[lab-measured] FePO4 (P21/c, γ): density = 3 g/cm³
[lab-measured] Fe79.3B12.6Si3.8C2.5Al1.1Cu0.7 (amorphous, as-quenched metallic glass, 296 K): density = 7.2 g/cm³
[lab-measured] Ca(MnO4)2(H2O)5 (298 K): density = 2.4 g/cm³
[lab-measured] Mg3B2O6 (Pnnm, kotoite): density = 3 g/cm³
[lab-measured] NiS (R3m, millerite, from unit cell): density = 5.4 g/cm³
[lab-measured] Al2Si2O5(OH)4 (Cc, nacrite, calculated from X-ray cell): density = 2.6 g/cm³
[lab-measured] K2Mg(SO4)2(H2O)6 (293 K): density = 2 g/cm³
[lab-measured] CaBe13: density = 1.9 g/cm³
[lab-measured] La(OH)3 (P63/m, hexagonal): density = 4.5 g/cm³
[lab-measured] FeS (298 K): density = 4.8 g/cm³
[lab-measured] Ni (Fm-3m, fcc, X-ray density, 298 K): density = 8.9 g/cm³
[lab-measured] GaTe (monoclinic): density = 5.4 g/cm³